{"formula": "Mg2(B2O4(OH))(OH) (at 589 nm, szaibelyite, least principal value)", "source": "measured", "refractive index": 1.6}